Experimental results

Experiments find that CaMg(CO3)2 (dolomite, 298 K) has an elastic constant C44 of 39.8 GPa.

Experiment gives NiSO4(H2O)6 (tetragonal) an elastic constant C44 of 11.6 GPa.